Experiments find that W (Pm-3n, beta-W (A15)) has a unit cell of a = 5.04 Å. Experiments find that Ca5Si6O16(OH)2 (tobermorite 9 A, orthorhombic subcell, Pnmm setting) has a unit cell of a = 5.58 Å, b = 3.65 Å, c = 18.78 Å. Experiment gives CaBa(CO3)2 (alstonite) a unit cell of a = 4.99 Å, b = 8.77 Å, c = 6.11 Å. Experiment gives Cu2HgSnSe4 (tetragonal) a unit cell of c = 11.48 Å. Experiment gives FeTi a unit cell of a = 2.98 Å. Experiment gives (NH4)2VF5(H2O) (K2PtCl6 type) a unit cell of a = 8.42 Å. Experiments find that RbPO2F2 (BaSO4 type) has a unit cell of a = 8.15 Å, b = 6.45 Å, c = 7.79 Å. Experiments find that CeFeSi2 (CeNiSi2 type) has a unit cell of a = 4.09 Å, b = 16.05 Å, c = 4.03 Å. Experiments find that Ba(Ho0.5Nb0.5)O3 ((NH4)3FeF6 type ordered perovskite) has a unit cell of a = 8.43 Å. Experiments find that FeCl3 (298 K) has a unit cell of a = 6.06 Å, c = 17.41 Å. Experiments find that Au42In42Yb16 (1/1 approximant, Tsai-type) has a unit cell of a = 15.4 Å. Experiments find that H2 (P63/mmc, hcp) has a unit cell of a = 3.78 Å, c = 6.16 Å.